Measured properties

Researchers measured LiNbO3 (pure shear mode, along Cartesian [011], 298 K) and found that its transverse speed of sound is 3997 m/s.
Researchers measured SN (along [-202]) and found that its transverse speed of sound is 1300 m/s.
Researchers measured ZnO (hexagonal, class 6mm, piezoelectrically stiffened shear mode v4D) and found that its transverse speed of sound is 2945 m/s.
Researchers measured TeO2 (paratellurite, polarised in (001) plane, from elastic constants and density, along [001]) and found that its transverse speed of sound is 2100 m/s.
When Al2O3 (ceramic, 99.9% pure) is measured, the transverse speed of sound is 6110 m/s.
When Mo (Im-3m, polycrystal, bcc) is measured, the transverse speed of sound is 3497 m/s.
When LiNbO3 (R3c, along a) is measured, the transverse speed of sound is 4800 m/s.
When Ce is measured, the transverse speed of sound is 1230 m/s.
Researchers measured Zn4Si2O7(OH)2(H2O) (hemimorphite, single observed shear mode, near b-c plane; along = direction cosines, along [0.023,-0.870,0.493], 298 K) and found that its transverse speed of sound is 2956 m/s.
When Ti3GeC2 (312 MAX phase) is measured, the transverse speed of sound is 5063 m/s.
When SiO2 (quartz, thickness shear mode B, BT cut (rotated Y cut), along normal to BT cut) is measured, the transverse speed of sound is 5070 m/s.
When NaCN (Fm-3m, cubic, NaCl type (NaCN I), along [111], 473 K) is measured, the transverse speed of sound is 1798 m/s.
Researchers measured SiO2 (quartz, Y-cut, thickness shear mode, along Y) and found that its transverse speed of sound is 3850 m/s.
When Fe3Al2(SiO4)3 (almandine, average over crystal directions, 298 K) is measured, the transverse speed of sound is 4770 m/s.
When Mo (polycrystal) is measured, the transverse speed of sound is 3500 m/s.
Researchers measured Zn4Si2O7(OH)2(H2O) (hemimorphite, single observed shear mode, near a-b plane; along = direction cosines, along [-0.033,0.999,-0.014], 298 K) and found that its transverse speed of sound is 2701 m/s.